Values from experiment

When ZnGeP2 (I-42d, chalcopyrite) is measured, the band gap is 2.0 eV. Researchers measured Si (crystalline, 298 K) and found that its band gap is 1.11 eV. When BaTiO3 (tetragonal perovskite) is measured, the band gap is 3.3 eV. When CdS (P63mc, wurtzite, A exciton energy plus binding energy, exciton reflection spectra, 4.2 K) is measured, the band gap is 2.58 eV. When SiC (P63mc, 4H, indirect, 300 K) is measured, the band gap is 3.26 eV. When InAs (direct, at cryogenic temperature) is measured, the band gap is 0.41 eV. Researchers measured CdTe (direct, approximate value) and found that its band gap is 1.5 eV. Researchers measured Nd0.5Sr0.5MnO3 (charge-ordering gap, low temperature, approximate, vacuum tunnelling) and found that its band gap is 0.25 eV.